Reported measurements

- CaCO3 (at 23000 nm, calcite, residual-ray band): reflectance (experimental) 4.9 %
- Pd4Cu3Zn (at 589 nm, bortnikovite, tetragonal, natural mineral with minor Pt and Fe): reflectance (experimental) 63.4 %
- FeTiO3 (at 650 nm, ilmenite, natural mineral, in the basal plane): reflectance (experimental) 20.4 %
- SnS (Pnma, at 700 nm, herzenbergite, R2, higher of two polarisations): reflectance (experimental) 43.1 %